Experimental results

Task: give the experimental result for Ca4Si2O7F2 (cuspidine).
Answer: monoclinic angle β 109.3 °

Q: What monoclinic angle β has been measured for FeSO4(H2O)4 (powder, rozenite)?
A: 90.47 °.

Task: give the experimental result for Na2Ti4O9.
Answer: monoclinic angle β 102.54 °

Task: give the experimental result for CrF2 (distorted rutile, 298 K).
Answer: monoclinic angle β 96.52 °